{"formula": "Fe0.8Co0.2", "source": "measured", "saturation moment per atom [μB]": 2.4}
{"formula": "Fe (0 K)", "source": "measured", "saturation moment per atom [μB]": 2.22}
{"formula": "Y3Ga0.75Fe4.25O12 (garnet)", "source": "measured", "saturation moment per atom [μB]": 0.109}
{"formula": "MgFe2O4 (Fd-3m, spinel, varies with heat treatment, 0 K)", "source": "measured", "saturation moment per atom [μB]": 0.157}
{"formula": "Pd3Fe (Pm-3m, polycrystal, Cu3Au type, atomically ordered, extrapolated to 0 K, 0 K)", "source": "measured", "saturation moment per atom [μB]": 1.1}
{"formula": "Eu3Fe5O12 (Ia-3d, garnet, spontaneous moment extrapolated to 0 K, 0 K)", "source": "measured", "saturation moment per atom [μB]": 0.13}
{"formula": "NdFe10SiC0.5 (spontaneous magnetization, 4.2 K)", "source": "measured", "saturation moment per atom [μB]": 1.4}
{"formula": "Y0.1Th0.9Fe3 (R-3m, powder, PuNi3 type, saturation above field-induced transition near 8 kOe, 4.2 K)", "source": "measured", "saturation moment per atom [μB]": 0.75}
{"formula": "Ni0.374Zn0.626Fe1.872Al0.128O4 (Fd-3m, ceramic, spinel, from magnetisation near 5 kOe)", "source": "measured", "saturation moment per atom [μB]": 0.263}
{"formula": "Gd2Fe14B (at 2 T, 4.2 K)", "source": "measured", "saturation moment per atom [μB]": 1.07}
{"formula": "SmNi2.5Fe1.5B (polycrystal, 300 K)", "source": "measured", "saturation moment per atom [μB]": 0.33}
{"formula": "Gd (polycrystal, lower-purity starting metal)", "source": "measured", "saturation moment per atom [μB]": 7.55}
{"formula": "Fe (extrapolated to 0 K, 0 K)", "source": "measured", "saturation moment per atom [μB]": 2.221}
{"formula": "UAsS (P4/nmm, PbFCl type, along c)", "source": "measured", "saturation moment per atom [μB]": 0.38}
{"formula": "Ni2Mn1.4In0.6 (at 5 T, martensitic state, 5 K)", "source": "measured", "saturation moment per atom [μB]": 0.385}
{"formula": "SmCo3B2", "source": "measured", "saturation moment per atom [μB]": 0.0297}